Laboratory data

- GdPdSn: magnetic order (lab-measured) antiferromagnetic
- MnI2 (hexagonal): magnetic order (lab-measured) antiferromagnetic